{"formula": "CuTm3.33Pb1.5Se7 (monoclinic)", "source": "measured", "density [g/cm³]": 7.482}
{"formula": "LiI (Tl-doped)", "source": "measured", "density [g/cm³]": 4.06}
{"formula": "Bi2Te2S (R-3m, tetradymite, natural mineral)", "source": "measured", "density [g/cm³]": 7.5}
{"formula": "Be3Al2Si6O18 (beryl, emerald, natural gemstone)", "source": "measured", "density [g/cm³]": 2.67}
{"formula": "Ge (Fd-3m, diamond cubic, 298 K)", "source": "measured", "density [g/cm³]": 5.3243}
{"formula": "La2Se3", "source": "measured", "density [g/cm³]": 6.32}
{"formula": "S (α, orthorhombic, 293 K)", "source": "measured", "density [g/cm³]": 2.08}
{"formula": "WAl12 (cubic)", "source": "measured", "density [g/cm³]": 3.88}